Experimental results

RhNiAs (P4/nmm, at 546 nm, zaccariniite, Cu2Sb type, R1, natural grain) | measured | reflectance 52.4 %
Cr (at 200 nm, polished metal) | measured | reflectance 36 %
Cu | measured | reflectance 81 %
Fe3O4 (magnetite, visible light) | measured | reflectance 21 %
Si (at 10000 nm, band 9-11 um, 298 K) | measured | reflectance 28 %
FeSe2 (Pnnm, at 640 nm, ferroselite, R1, lower of two polarisations) | measured | reflectance 48.9 %
CuSbS2 (Pnma, at 580 nm, chalcostibite, R2, natural mineral) | measured | reflectance 41 %
Si (at 413.3 nm, derived from measured dielectric function) | measured | reflectance 46.1 %
Zn (at 500 nm) | measured | reflectance 74.7 %
Cu3AsS4 (at 546 nm, luzonite, natural mineral, As partly replaced by Sb, in the basal plane) | measured | reflectance 24.7 %
Au (film, at 220 nm, freshly evaporated) | measured | reflectance 27.5 %
Pb2Ag3Sb3S8 (P21/c, at 640 nm, diaphorite, R2, polished section of natural mineral) | measured | reflectance 38.6 %